Measurements on P2S5 (298 K) yield a standard entropy of 45.62 cal/(mol K).